Measured properties

According to lab measurements, La1.85Sr0.15Cu0.97Ni0.03O4 (zero resistance, oxygen content 4-y) has a superconducting temperature of 9 K.